{"formula": "GaSb (zincblende, 300 K)", "source": "experimental", "elastic constant C44 [GPa]": 43.2}
{"formula": "HgTe (290 K)", "source": "experimental", "elastic constant C44 [GPa]": 21.16}
{"formula": "NH4I (Fm-3m, NaCl structure)", "source": "experimental", "elastic constant C44 [GPa]": 2.4}
{"formula": "Mg0.85Fe0.15SiO3 (orthopyroxene, orthopyroxene, 85% enstatite)", "source": "experimental", "elastic constant C44 [GPa]": 83.1}
{"formula": "Fe2SiO4 (fayalite, 440 K)", "source": "experimental", "elastic constant C44 [GPa]": 31.35}
{"formula": "EuO (Fm-3m, 78 K)", "source": "experimental", "elastic constant C44 [GPa]": 54.2}
{"formula": "Ti (hexagonal, adiabatic, 298 K)", "source": "experimental", "elastic constant C44 [GPa]": 46.7}
{"formula": "Be (hcp)", "source": "experimental", "elastic constant C44 [GPa]": 162.5}
{"formula": "Ir (Fm-3m, fcc)", "source": "experimental", "elastic constant C44 [GPa]": 263}
{"formula": "Si (lightly doped, 300 K)", "source": "experimental", "elastic constant C44 [GPa]": 79.6}
{"formula": "Bi12GeO20 (I23, 300 K)", "source": "experimental", "elastic constant C44 [GPa]": 25.52}
{"formula": "Gd (P63/mmc, hcp, 298 K)", "source": "experimental", "elastic constant C44 [GPa]": 20.8}
{"formula": "Si", "source": "experimental", "elastic constant C44 [GPa]": 79.55}
{"formula": "Cr (cubic, adiabatic, 298 K)", "source": "experimental", "elastic constant C44 [GPa]": 101}
{"formula": "(Ta0.99Nb0.01Se4)2I (near the Peierls transition temperature range (260 K))", "source": "experimental", "elastic constant C44 [GPa]": 1.4}
{"formula": "Ta (Im-3m, bcc)", "source": "experimental", "elastic constant C44 [GPa]": 82.6}
{"formula": "Co2SiO4 (olivine, 298 K)", "source": "experimental", "elastic constant C44 [GPa]": 46.7}
{"formula": "Sb (R-3m, α-As type)", "source": "experimental", "elastic constant C44 [GPa]": 39.5}
{"formula": "Ni", "source": "experimental", "elastic constant C44 [GPa]": 132}
{"formula": "Mo (adiabatic, 300 K)", "source": "experimental", "elastic constant C44 [GPa]": 106.8}
{"formula": "AlPO4 (berlinite)", "source": "experimental", "elastic constant C44 [GPa]": 43}
{"formula": "Fe (Im-3m, bcc, adiabatic, 300 K)", "source": "experimental", "elastic constant C44 [GPa]": 118}
{"formula": "Y2O3 (cubic)", "source": "experimental", "elastic constant C44 [GPa]": 74.6}
{"formula": "MgSiO3 (enstatite (orthorhombic))", "source": "experimental", "elastic constant C44 [GPa]": 77.6}
{"formula": "TiN (film, single-crystal film on MgO(001), from inversion of SAW dispersion)", "source": "experimental", "elastic constant C44 [GPa]": 163}
{"formula": "KI (300 K)", "source": "experimental", "elastic constant C44 [GPa]": 3.69}
{"formula": "GeO2 (amorphous, 296 K)", "source": "experimental", "elastic constant C44 [GPa]": 18.28}
{"formula": "Zn (hexagonal)", "source": "experimental", "elastic constant C44 [GPa]": 37.8}
{"formula": "LiCl (Fm-3m, rocksalt, low-temperature limit)", "source": "experimental", "elastic constant C44 [GPa]": 26.9}
{"formula": "GaP", "source": "experimental", "elastic constant C44 [GPa]": 70}
{"formula": "Cu2O (cubic)", "source": "experimental", "elastic constant C44 [GPa]": 10.9}
{"formula": "Mg0.845Fe0.152SiO3 (orthorhombic pyroxene, 298 K)", "source": "experimental", "elastic constant C44 [GPa]": 83.1}